Experimental results

Task: give the experimental result for NaBr (from single-crystal elastic constants, 298 K).
Answer: bulk modulus 20.2 GPa

Task: give the experimental result for Al2O3 (R-3c, corundum, from high-pressure experiments).
Answer: bulk modulus 253.2 GPa

Q: What bulk modulus has been measured for ZrO2 (Pnma, cotunnite)?
A: 332 GPa.

Task: give the experimental result for AgCl (cerargyrite, isothermal).
Answer: bulk modulus 41.5 GPa

Task: give the experimental result for ZnSe (F-43m, zincblende).
Answer: bulk modulus 62.4 GPa

Q: What bulk modulus has been measured for Zn (hexagonal, Reuss value from single-crystal elastic constants, 77 K)?
A: 65.2 GPa.

Q: What bulk modulus has been measured for Ca5Al2Sb6?
A: 39.4 GPa.

Task: give the experimental result for Cd (300 K).
Answer: bulk modulus 46.7 GPa